Reported measurements

Task: give the experimental result for Ag0.6Pd0.4 (293 K).
Answer: thermal conductivity 46 W/(m K)